composition & method & thermal conductivity [W/(m K)] \\
\hline
Al2O3 (sapphire, 77 K) & experiment & 962 \\